Values from experiment

formula & method & zone-centre LO phonon [cm⁻¹] \\
\hline
PbTe & experiment & 110 \\
PbTe (300 K) & experiment & 114 \\
GaN (P63mc, film, wurtzite, A1, 1 um layer on sapphire, 298 K) & experiment & 737 \\
Al0.30Ga0.70As (AlAs-like mode) & experiment & 379 \\
CdS (hexagonal) & experiment & 319 \\
InAs & experiment & 243 \\
GaSb (F-43m, zincblende, unstrained, 298 K) & experiment & 235 \\
CdTe (from spacing of oscillatory peaks, n-type, 1.8 K) & experiment & 169 \\
GaAs ((100) substrate) & experiment & 291 \\
MnO & experiment & 570 \\
PbSe (Fm-3m, NaCl type, 300 K) & experiment & 133 \\
ZnSe (300 K) & experiment & 250 \\